Laboratory data

composition & method & diffusion coefficient [cm²/s] \\
\hline
AgBr (for I, 673 K) & experiment & 7e-10 \\
CdS (approximate, for Se, 1173 K) & experiment & 1.2e-09 \\
CdSe (interdiffusion, chalcogen saturated, extrapolated to pure compound, for Hg, 723 K) & experiment & 2e-13 \\
WO3 (film, chemical diffusion coefficient, sputtered film, for Li) & experiment & 5e-09 \\
Pd (for H, 521.65 K) & experiment & 2.43e-05 \\
Fe (Im-3m, α, chemical diffusion, extrapolated to zero Zn, paramagnetic, for Zn, 1169 K) & experiment & 1.13e-10 \\
La0.6Sr0.4Co0.8Ni0.2O3 (perovskite, tracer, oxygen-nonstoichiometric O3-x, for O, 973 K) & experiment & 3e-08 \\
GaAs (for Te, 1273 K) & experiment & 1e-13 \\
Pd (for H, 473 K) & experiment & 1e-05 \\
Si (for Al, 1473 K) & experiment & 8e-12 \\
La2CuO4 (K2NiF4 type, tracer D*, oxygen-excess (4+delta), for O, 973 K) & experiment & 1.5e-08 \\
Ge (for Pb, 1073 K) & experiment & 2e-14 \\
Si (for P, 1473 K) & experiment & 2.4e-12 \\
Ge (for Ga, 923 K) & experiment & 1.2e-15 \\
CuI (interdiffusion, about 5 mol% concentration difference, for Ag, 722 K) & experiment & 2.25e-05 \\
CdTe (self-diffusion, near the melting point, for Cd) & experiment & 1e-07 \\
Ti0.8977Mo0.0599Zr0.0424 (Im-3m, bcc, ternary interdiffusion, main coefficient ZrZr, Ti as solvent, for Zr, 1373 K) & experiment & 3.44e-09 \\
Zn (for Zn, 613 K) & experiment & 8.1e-10 \\
Cu0.954In0.046 (intrinsic diffusion coefficient, for In, 949 K) & experiment & 1.3e-10 \\
AgSbS2 (polycrystal, in sulphur vapour, for Ag, 673 K) & experiment & 4e-07 \\
GaAs (intrinsic diffusion, close to melting point, for As) & experiment & 2e-12 \\
SiO2 (amorphous, film, for B, 1473 K) & experiment & 6e-15 \\
KBr (excess potassium as colour centres, for K, 923 K) & experiment & 0.00052 \\
Pu0.9Zr0.1 (polycrystal, for Pu, 923 K) & experiment & 1.05e-07 \\